Measured properties

formula, source, saturation magnetisation [T]
Fe, measured, 2.144
"NiMn0.02Fe1.9O4 (ceramic, corrected to X-ray density, 298 K)", measured, 0.323
PtCo (permanent magnet grade), measured, 0.72
"Sm1.4Gd0.6Co15Mn2 (from emu/g using estimated density, 15 kOe maximum field, 300 K)", measured, 1.04
"BaZnFe17O27 (W-type, 293 K)", measured, 0.478
"Fe0.74Mn0.26 (film, body-centred tetragonal, strained 1.3 nm layers in superlattice with Ir(100), 300 K)", measured, 1.257
CuFe2O4 (tetragonal spinel), measured, 0.17
"Ni (polycrystal, soft-annealed, saturation induction)", measured, 0.6
"Fe (low temperature, T to 0 K)", measured, 2.202
"Fe0.942Si0.058 (saturation induction, grain-oriented, 3 wt% Si)", measured, 2.01
"Fe80B20 (amorphous, melt-spun, as-quenched glass)", measured, 1.65
"FeCo (nominal 50% Fe, 50% Co alloy (Permendur))", measured, 2.45
Fe0.51Ni0.49 (50% Ni by weight), measured, 1.6
"Sr0.7La0.3Fe11.7Co0.3O19 (P63/mmc, M-type hexaferrite)", measured, 0.47
FeCoNi (polycrystal), measured, 1.316
"BaFe12O19 (hexagonal, 300 K)", measured, 0.48
"Ho3Fe5O12 (Ia-3d, garnet, 298 K)", measured, 0.098
"Co (hcp, 4.2 K)", measured, 1.834
Fe0.966Si0.034, measured, 2.09
"Fe (commercial-purity iron, saturation induction)", measured, 2.15
"PbFe12O19 (P63/mmc, magnetoplumbite, 298 K)", measured, 0.415
"Ni0.82Fe0.18 (Fm-3m, fcc, 0 K)", measured, 1.07
Fe, measured, 2.1
"CoFe2O4 (Fd-3m, inverse spinel, 298 K)", measured, 0.534
Ni0.6Zn0.4Fe2O4 (spinel), measured, 0.58
"Fe7Se8 (NiAs type, ordered vacancies, 90 K)", measured, 0.0855
Fe (alpha), measured, 2.155
Fe80.5Ga8.8Al10.7 (slow cooled from 1000 C), measured, 1.5
Ba3Fe32O49 (298 K), measured, 0.5
Au2MnAl (0 K), measured, 0.406
"Ni0.468Fe0.532 (saturation induction, technical alloy)", measured, 1.55
Sm2Fe17C, measured, 1.24